Experimental results

- KSr2Nb5O15 (tetragonal, along a, 298 K): static permittivity (experimental) 1200
- BaTiO3 (ceramic, tetragonal, poled, along poling axis, constant stress (free), 298 K): static permittivity (experimental) 1680
- BaTiO3 (at 1.5 MHz, 453 K): static permittivity (experimental) 1500
- Ba3MnTa2O9 (ceramic, at 11 GHz): static permittivity (experimental) 22
- LiNbO3 (in the basal plane): static permittivity (experimental) 43
- BaEu2Ti4O12 (ceramic, at 1 MHz): static permittivity (experimental) 76
- InAs: static permittivity (experimental) 15
- LiH3(SeO3)2 (tensor component eps11, along a, 298 K): static permittivity (experimental) 13
- RbBr: static permittivity (experimental) 5.2
- CdS (hexagonal (6mm), clamped, in the basal plane): static permittivity (experimental) 9
- (Ba0.7Sr0.3)0.995Nd0.005TiO3 (ceramic, at 1 kHz, 91-98% dense, 298 K): static permittivity (experimental) 2060
- SiO2 (amorphous, fused quartz, at 6 GHz): static permittivity (experimental) 3.8
- BaTi0.89Sn0.11O3 (ceramic, rhombohedral-orthorhombic-tetragonal-cubic convergence, 298 K): static permittivity (experimental) 12000
- MgSO4(H2O) (kieserite, natural mineral): static permittivity (experimental) 8.2
- Al2O3 (R-3c, sapphire, 1 kHz to 1 GHz, in the basal plane, 773 K): static permittivity (experimental) 9.9
- Na0.02Ca0.98Al1.98Si2.02O8 (plagioclase, above 1 MHz): static permittivity (experimental) 7.2